Cd4GeSe6 has a bandgap of 1.77 eV.

The accepted value for the bandgap of Li2Mg2Ge2S6 is 3.18 eV.